Laboratory data

When Fe3O4 (298 K) is measured, the formation enthalpy is -1110 kJ/mol.

Researchers measured TaSi2 (298.15 K) and found that its formation enthalpy is -116 kJ/mol.

Researchers measured CoI2 (298 K) and found that its formation enthalpy is -88.7 kJ/mol.

When SnSe (α, assessed from several experiments, 298.15 K) is measured, the formation enthalpy is -109.5 kJ/mol.

When ZrO2 (298 K) is measured, the formation enthalpy is -1080 kJ/mol.

Researchers measured Cu2S (α, 298.15 K) and found that its formation enthalpy is -79.5 kJ/mol.

Researchers measured H3PO4 and found that its formation enthalpy is -1278 kJ/mol.

When MnSO4 (298 K) is measured, the formation enthalpy is -1066.5 kJ/mol.